Measured properties

compound, source, unit cell
Ce2(WO4)3 (monoclinic), experimental, "a = 11.59 Å, b = 11.69 Å, c = 7.79 Å"
"ThCu2 (P6/mmm, AlB2 type)", experimental, "a = 4.37 Å, c = 3.45 Å"
"Cu2S (P63/mmc, high chalcocite, hexagonal, high-temperature phase, above 103 C)", experimental, c = 6.68 Å
"FeS (P4/nmm, mackinawite)", experimental, c = 5.038 Å
Rb (100 K), experimental, a = 5.63 Å
"UGaRh (P-62m, Fe2P type)", experimental, a = 7.006 Å
"GaAsO4 (P3121, α-quartz structure, 373 K)", experimental, "a = 4.994 Å, c = 11.361 Å"
CdGa3PrSe7 (tetragonal), experimental, "a = 9.5 Å, c = 6.28 Å"
SrTiO3, experimental, a = 3.905 Å
"KNa2B3Si12O30 (P6/mcc, poudretteite)", experimental, "a = 10.24 Å, c = 13.49 Å"
XeF3Sb2F11 (triclinic), experimental, "a = 8.237 Å, b = 9.984 Å, c = 8.004 Å"
"Si0.25Ge0.75 (Fd-3m, diamond, 298 K)", experimental, a = 5.596 Å
"Hg3S2ClI (radtkeite, orthorhombic)", experimental, "a = 16.85 Å, b = 20.27 Å, c = 9.133 Å"
"In (A6, 293 K)", experimental, a = 4.58 Å
"C (Fd-3m, diamond, bulk)", experimental, a = 3.567 Å
"Mg2SnO4 (Fd-3m, spinel)", experimental, a = 8.636 Å